Laboratory data

[lab-measured] K2Zn(CN)4 (mean over the temperature range, 287 to 319 K): heat capacity = 250 J/(mol K)
[lab-measured] Y (hexagonal): heat capacity = 26.53 J/(mol K)
[lab-measured] MgAl2O4 (Fd-3m, spinel, 296.31 K): heat capacity = 114.3 J/(mol K)
[lab-measured] Cu: heat capacity = 25.01 J/(mol K)
[lab-measured] SrI2 (298 K): heat capacity = 82 J/(mol K)
[lab-measured] Be (hcp, 293 K): heat capacity = 17.03 J/(mol K)
[lab-measured] SiO2 (amorphous, quartz glass fibre, 99.9% pure): heat capacity = 45.3 J/(mol K)
[lab-measured] Te (hexagonal, 298 K): heat capacity = 25.8 J/(mol K)
[lab-measured] GeO2 (tetragonal, 298 K): heat capacity = 50.166 J/(mol K)
[lab-measured] Mg2SiO4 (polycrystal, γ, 300 K): heat capacity = 110.89 J/(mol K)
[lab-measured] NaFeO2 (98.6% pure, 298.15 K): heat capacity = 84.52 J/(mol K)
[lab-measured] Y (mean over 0-100 C, 273 to 373 K): heat capacity = 27.5 J/(mol K)
[lab-measured] Dy (298 K): heat capacity = 27.9 J/(mol K)
[lab-measured] Pt (average value for solid): heat capacity = 25.4 J/(mol K)
[lab-measured] NbC0.88 (Fm-3m, B1, disordered carbon vacancies, 300 K): heat capacity = 34.81 J/(mol K)
[lab-measured] ZnTe (from fit to measured heat capacities, 298 K): heat capacity = 49.48 J/(mol K)
[lab-measured] BaC2 (298.15 K): heat capacity = 63.9 J/(mol K)
[lab-measured] LaI3 (298 K): heat capacity = 99.17 J/(mol K)
[lab-measured] Al (polycrystal, 99.8% commercial purity): heat capacity = 24.2 J/(mol K)
[lab-measured] CaSe (Fm-3m, B1, 298.15 K): heat capacity = 48.1 J/(mol K)
[lab-measured] MgS (niningerite, 298 K): heat capacity = 45.564 J/(mol K)
[lab-measured] Si (mean over 0-100 C, 273 to 373 K): heat capacity = 20.5 J/(mol K)
[lab-measured] C (P63/mmc, graphite, 298 K): heat capacity = 8.53 J/(mol K)
[lab-measured] Ta (mean over 0-100 °C, 273 to 373 K): heat capacity = 25.3 J/(mol K)
[lab-measured] CaCl2(H2O)6: heat capacity = 313 J/(mol K)
[lab-measured] NaBr (Fm-3m, rock salt, 295 K): heat capacity = 51.46 J/(mol K)
[lab-measured] Sn (gray, cubic, 298 K): heat capacity = 25.77 J/(mol K)
[lab-measured] Sn (I41/amd, β-Sn (white), 298 K): heat capacity = 27.17 J/(mol K)
[lab-measured] SiO2 (amorphous): heat capacity = 48.6 J/(mol K)
[lab-measured] BeAl2O4 (298 K): heat capacity = 104.94 J/(mol K)
[lab-measured] Pr (α, 298 K): heat capacity = 27.2 J/(mol K)
[lab-measured] Te (α, 298 K): heat capacity = 25.73 J/(mol K)